CaB3O3(OH)5(H2O)4 (P21/m, at 589 nm, inyoite, middle principal value) was studied experimentally, and its refractive index equals 1.506.